Reported measurements

[measured] Rb (enthalpy of sublimation): cohesive energy = 85.8 kJ/mol
[measured] Cu: cohesive energy = 339.4 kJ/mol